Measured properties

Experiments find that TiB2 has an elastic constant C11 of 648.3 GPa. Experiment gives NaCl an elastic constant C11 of 49.56 GPa. Experiments find that Fe (α, bcc, 298 K) has an elastic constant C11 of 237 GPa. Experiments find that Al2O3 (R-3c, sapphire) has an elastic constant C11 of 497.5 GPa. Experiment gives (ZrO2)0.92(Y2O3)0.08 (cubic, doped with 8% Y2O3, taken as mol%) an elastic constant C11 of 394 GPa. Experiments find that LiF (Fm-3m, NaCl type) has an elastic constant C11 of 119 GPa. Experiments find that Pb (Fm-3m, fcc, adiabatic, 296 K) has an elastic constant C11 of 49.66 GPa. Experiment gives Fe0.95O (cubic, 298 K) an elastic constant C11 of 217 GPa. Experiments find that C (diamond, 298 K) has an elastic constant C11 of 1077 GPa. Experiment gives Hg (R-3m, α-Hg, 83 K) an elastic constant C11 of 36 GPa. Experiment gives PbS (cubic, 300 K) an elastic constant C11 of 126.1 GPa. Experiment gives KH2PO4 (tetragonal) an elastic constant C11 of 71.6 GPa. Experiment gives Mg2SiO4 (forsterite, 700 K) an elastic constant C11 of 314.5 GPa. Experiments find that Fe (ambient conditions, 298 K) has an elastic constant C11 of 230 GPa. Experiment gives NH4Al(SO4)2(H2O)12 (298 K) an elastic constant C11 of 25.2 GPa. Experiment gives Sr8Ga16Ge30 (clathrate type-I, approximate value, 300 K) an elastic constant C11 of 85 GPa. Experiment gives NaI an elastic constant C11 of 30.25 GPa. Experiment gives (ZrO2)0.8212(Y2O3)0.1788 (cubic, 473 K) an elastic constant C11 of 382.8 GPa. Experiment gives Cu0.551Zn0.449 (β, adiabatic, 298 K) an elastic constant C11 of 119 GPa. Experiments find that GaSb (F-43m, zinc blende) has an elastic constant C11 of 90.89 GPa. Experiment gives CaF2 (fluorite, 298 K) an elastic constant C11 of 165 GPa. Experiment gives (NH4)2BeF4 (200 K) an elastic constant C11 of 38.56 GPa. Experiment gives Y3Al5O12 an elastic constant C11 of 328.1 GPa. Experiment gives Al (adiabatic, 293 K) an elastic constant C11 of 107.32 GPa.